Measured properties

In the laboratory, Ge (double donor, neutral charge state, for Se) shows a defect level below the conduction band of 0.27 eV.